Values from experiment

formula, source, thermal conductivity [W/(m K)]
SrRuO3 (perovskite), measured, 6
Cu2ZnSnSe4 (300 K), measured, 4.3